Laboratory data

Experiments find that KBr (298.15 K) has a standard entropy of 96.7 J/(mol K).
Experiment gives Y (P63/mmc, hcp, 298 K) a standard entropy of 44.43 J/(mol K).